formula	refractive index (lab-measured)
CaO (Fm-3m, at 589 nm, lime)	1.838
Ge (at 600 nm, measured in nitrogen atmosphere, 300 K)	5.6
Al2SiO5 (P-1, at 589 nm, kyanite, mean of principal indices)	1.72
ZnS (film, visible region)	2.4
Rb2Co(SO4)2(H2O)6 (at 434 nm, greatest principal value)	1.5114
CuAl6(PO4)4(OH)8(H2O)4 (at 589 nm, turquoise, triclinic, middle principal value)	1.62
Cs2PtF6 (middle principal value)	1.573
GaP (at 326.3 nm)	4.196
Be4Si2O7(OH)2 (Cmc21, at 589 nm, bertrandite, greatest principal value)	1.614
Al2O3 (at 5577 nm, sapphire, in the basal plane, 297 K)	1.5864
Ta2O5 (film, at 550 nm, reactive low voltage ion plated, arc current 40 A, O2 pressure 10e-4 mbar)	2.25
YbF3 (at 589 nm, least principal value)	1.558
Ca0.45Fe1.55Si2O6 (at 589 nm, clinopyroxene, greatest principal value)	1.781
Al (at 638 nm, in ultra-high vacuum)	1.6
MgO (film, at 550 nm, substrate at 300 C during deposition)	1.74
Al2PO4(OH)3 (at 589 nm, augelite, natural crystal, White Mountain, California, least principal value)	1.57